Laboratory data

composition, source, refractive index
"Ta2O5 (amorphous, film, at 632.8 nm)", lab-measured, 2.2
"TiO2 (amorphous, film, at 550 nm, cathodic arc deposited, 298 K)", lab-measured, 2.6
"Na2SO4 (at 589 nm, orthorhombic, middle principal value, 298 K)", lab-measured, 1.5
"Na2Si4O9(H2O)5 (at 589 nm, makatite, greatest principal value)", lab-measured, 1.5
"K2MgSi3O8 (at 589 nm, hexagonal, in the basal plane)", lab-measured, 1.5
"NaNO2 (at 589 nm, orthorhombic, greatest principal value)", lab-measured, 1.7
"Ca3Si2O7 (P21/c, at 589 nm, rankinite, least principal value)", lab-measured, 1.6
"CsBH4 (Fm-3m, face-centred cubic)", lab-measured, 1.5
"LiTaO3 (at 550 nm, in the basal plane, 300 K)", lab-measured, 2.2
"MgO (at 4300 nm, 298 K)", lab-measured, 1.7
"(NH4)2MgH2(PO4)2(H2O)4 (at 589 nm, schertelite, least principal value)", lab-measured, 1.5
"Cu2OSO4 (at 589 nm, least principal value)", lab-measured, 1.7
"Mn4Zn3(CO3)2(OH)10 (C2/c, at 589 nm, loseyite, middle principal value)", lab-measured, 1.6
"AlAs (F-43m, at 570 nm, zinc blende, close to the bandgap wavelength)", lab-measured, 3.2
"MnFe2(PO4)2(OH)2(H2O)8 (at 589 nm, laueite)", lab-measured, 1.7
"Zn2AsO4(OH) (at 589 nm, paradamite, greatest principal value)", lab-measured, 1.8